When Fe (2p3/2, for Fe) is measured, the core-level binding energy is 706.5 eV. When Cs11O3Rb7 (4p3/2, for Cs) is measured, the core-level binding energy is 161 eV. When Pd (3d5/2, for Pd) is measured, the core-level binding energy is 335 eV. Researchers measured TiO2 (2p1/2, for Ti) and found that its core-level binding energy is 464.1 eV. When Si (1s, for Si) is measured, the core-level binding energy is 1839 eV. When Hf (M5, for Hf) is measured, the core-level binding energy is 1662 eV. When CuCN (2p3/2, for Cu) is measured, the core-level binding energy is 933.1 eV. When LaMnO3 (powder, perovskite, O 1s, lattice oxygen; La-deficient (La/Mn 0.91), for O) is measured, the core-level binding energy is 529.3 eV. Researchers measured YBa2Cu3O7 (orthorhombic, 4d5/2, for Ba) and found that its core-level binding energy is 87.2 eV. Researchers measured GeO2 (O 1s, for O) and found that its core-level binding energy is 531.3 eV. Researchers measured W (4f7/2, for W) and found that its core-level binding energy is 31.4 eV. Researchers measured BN (P63/mmc, powder, hexagonal, B 1s, relative to Fermi level, for B) and found that its core-level binding energy is 191 eV. Researchers measured Au (4f7/2, sputter cleaned, for Au) and found that its core-level binding energy is 83.8 eV. When CuIn0.7Ga0.3Se2 (film, Ga 2p3/2, relative to valence band maximum, Cu-poor surface, for Ga) is measured, the core-level binding energy is 1117.1 eV. Researchers measured CsCl (3p1/2, for Cs) and found that its core-level binding energy is 1064.2 eV. Researchers measured Pb (4d3/2, for Pb) and found that its core-level binding energy is 434.2 eV.